{"formula": "C (diamond)", "source": "experimental", "bulk modulus [GPa]": 433}
{"formula": "ThSb (6-coordinate)", "source": "experimental", "bulk modulus [GPa]": 84}
{"formula": "C (graphite, 298 K)", "source": "experimental", "bulk modulus [GPa]": 31.2}
{"formula": "Nb3Sn (A15, adiabatic, 35 K)", "source": "experimental", "bulk modulus [GPa]": 165}
{"formula": "EuSe (Fm-3m, cubic)", "source": "experimental", "bulk modulus [GPa]": 53}
{"formula": "ZnTe (F-43m, zincblende)", "source": "experimental", "bulk modulus [GPa]": 56}
{"formula": "KBr (298 K)", "source": "experimental", "bulk modulus [GPa]": 15.4}
{"formula": "CaMgSi2O6 (diopside)", "source": "experimental", "bulk modulus [GPa]": 108}
{"formula": "NaAlSi2O6 (jadeite, adiabatic)", "source": "experimental", "bulk modulus [GPa]": 126}
{"formula": "Be", "source": "experimental", "bulk modulus [GPa]": 125.57}
{"formula": "Cu2O", "source": "experimental", "bulk modulus [GPa]": 105}
{"formula": "Ru (hcp)", "source": "experimental", "bulk modulus [GPa]": 303}
{"formula": "SiO2 (quartz, 298 K)", "source": "experimental", "bulk modulus [GPa]": 37}
{"formula": "Cl (solid)", "source": "experimental", "bulk modulus [GPa]": 13.1}
{"formula": "NbC (Fm-3m, NaCl type)", "source": "experimental", "bulk modulus [GPa]": 311}
{"formula": "CaO (Fm-3m, rock salt, adiabatic, from single-crystal elastic constants, 298 K)", "source": "experimental", "bulk modulus [GPa]": 114}
{"formula": "Mg2SiO4 (β-spinel (modified spinel), 300 K)", "source": "experimental", "bulk modulus [GPa]": 174}
{"formula": "Au (isothermal, from equation-of-state fit, 300 K)", "source": "experimental", "bulk modulus [GPa]": 167}
{"formula": "MgO (Fm-3m, periclase, isotropic aggregate (VRH), 298 K)", "source": "experimental", "bulk modulus [GPa]": 163}
{"formula": "K3C60 (fcc)", "source": "experimental", "bulk modulus [GPa]": 28}
{"formula": "U (orthorhombic)", "source": "experimental", "bulk modulus [GPa]": 100}
{"formula": "MgAl2O4 (Fd-3m, spinel, natural ordered spinel, isothermal, from adiabatic modulus, 723 K)", "source": "experimental", "bulk modulus [GPa]": 193.6}
{"formula": "GaAs (adiabatic, 78 K)", "source": "experimental", "bulk modulus [GPa]": 76.7}
{"formula": "SrO (Fm-3m, rock salt, isothermal, 298 K)", "source": "experimental", "bulk modulus [GPa]": 86.16}